Measured properties

When NaCrO2 (298 K) is measured, the formation enthalpy is -875 kJ/mol.

Researchers measured UTe3O9 (298.15 K) and found that its formation enthalpy is -2290 kJ/mol.

When Fe3C (alpha-cementite) is measured, the formation enthalpy is 23 kJ/mol.

When Hg2Br2 (298 K) is measured, the formation enthalpy is -204 kJ/mol.

Researchers measured Al2SiO5 (Pnma, sillimanite, optimised to fit calorimetry and reversal experiments, 298 K) and found that its formation enthalpy is -2580 kJ/mol.

When RaSO4 (orthorhombic, 298 K) is measured, the formation enthalpy is -1470 kJ/mol.

When Nb2O5 (powder, 298.15 K) is measured, the formation enthalpy is -1900 kJ/mol.

When NaBF4 (298 K) is measured, the formation enthalpy is -1770 kJ/mol.